Reported measurements

composition & method & unit cell \\
\hline
Ce2Si2O7 (powder, orthorhombic P212121) & experiment & a = 5.4 Å, b = 13.05 Å, c = 8.73 Å \\
SrAg5 (P6/mmm, CaCu5 type) & experiment & a = 5.675 Å, c = 4.619 Å \\